Task: give the experimental result for SiO2 (amorphous, fused silica, 573 K).
Answer: thermal conductivity 1.83 W/(m K)

Q: What thermal conductivity has been measured for Ba8Ga16Ge30 (n-type, 900 K)?
A: 1.3 W/(m K).

Q: What thermal conductivity has been measured for BeO (ceramic, 99.5% BeO, density 2.80 g/cm3, 373 K)?
A: 167 W/(m K).

Q: What thermal conductivity has been measured for ThO2 (corrected to zero porosity, 373 K)?
A: 10.3 W/(m K).

Task: give the experimental result for Al2O3 (sapphire, 100 K).
Answer: thermal conductivity 450 W/(m K)

Task: give the experimental result for I (273 to 373 K).
Answer: thermal conductivity 0.42 W/(m K)

Task: give the experimental result for MgAl2O4 (Fd-3m, spinel, listed for 500 C comparison).
Answer: thermal conductivity 7.88 W/(m K)

Task: give the experimental result for MgSO4(H2O)7 (polycrystal, epsomite, 298 K).
Answer: thermal conductivity 2.4 W/(m K)

Q: What thermal conductivity has been measured for NiO (ceramic, corrected to zero porosity, 373 K)?
A: 12.4 W/(m K).

Q: What thermal conductivity has been measured for Sn (100 K)?
A: 85.2 W/(m K).

Task: give the experimental result for GdVO4 (I41/amd, zircon, lightly Nd-doped laser crystal, along c, 300 K).
Answer: thermal conductivity 12.3 W/(m K)

Task: give the experimental result for Cr3C2 (rhombic).
Answer: thermal conductivity 19.2 W/(m K)

Q: What thermal conductivity has been measured for (ZrO2)0.97(Y2O3)0.03 (ceramic, tetragonal, 373 K)?
A: 2 W/(m K).

Q: What thermal conductivity has been measured for U (343 K)?
A: 29 W/(m K).

Task: give the experimental result for Si (n-type, doped).
Answer: thermal conductivity 150 W/(m K)

Q: What thermal conductivity has been measured for W (381 um diameter fiber)?
A: 168 W/(m K).

Q: What thermal conductivity has been measured for Gd (273 to 373 K)?
A: 8.8 W/(m K).

Q: What thermal conductivity has been measured for ZnSnAs2 (F-43m, sphalerite (high-temperature form))?
A: 7 W/(m K).

Q: What thermal conductivity has been measured for GaN (Fe-doped HVPE bulk, dislocation density 5e5 cm-2)?
A: 230 W/(m K).

Task: give the experimental result for Ca (1000 K).
Answer: thermal conductivity 116 W/(m K)

Task: give the experimental result for ZnS (polycrystal, CVD, multispectral grade).
Answer: thermal conductivity 27 W/(m K)

Q: What thermal conductivity has been measured for SiO2 (amorphous, fused silica, 73 K)?
A: 0.52 W/(m K).

Q: What thermal conductivity has been measured for Mo (293 to 373 K)?
A: 142 W/(m K).

Task: give the experimental result for BeO (373 K).
Answer: thermal conductivity 209 W/(m K)

Task: give the experimental result for Si3N4 (β, single grain in sintered ceramic, from measured diffusivity, along a, 298 K).
Answer: thermal conductivity 69 W/(m K)

Q: What thermal conductivity has been measured for Pt?
A: 73.3 W/(m K).

Q: What thermal conductivity has been measured for AgInSe2 (I-42d, chalcopyrite)?
A: 1.93 W/(m K).

Q: What thermal conductivity has been measured for Nb2O5 (amorphous, film, before heating, 298 K)?
A: 1 W/(m K).

Q: What thermal conductivity has been measured for Ti2AlC (211 MAX phase, lattice part, 298 K)?
A: 26 W/(m K).

Task: give the experimental result for Sn20.5As22I8 (Pm-3n, clathrate type-I, 300 K).
Answer: thermal conductivity 0.5 W/(m K)

Q: What thermal conductivity has been measured for Al2O3 (ceramic, 373 K)?
A: 25 W/(m K).

Q: What thermal conductivity has been measured for Cu10.5Ni1.0Zn0.5Sb4S13 (I-43m, tetrahedrite, total, p-type, 720 K)?
A: 0.6 W/(m K).